Measured properties

Experiment gives CdCl2 (298 K) a formation enthalpy of -391 kJ/mol.

Experiments find that NbO (NaCl type with ordered vacancies, third-law average of equilibrium studies, 298.15 K) has a formation enthalpy of -420 kJ/mol.